Values from experiment

compound	monoclinic angle β (measured) [°]
In5Sn8Sb13Se35	105.54
LiNb3O8 (P21/c setting)	107.33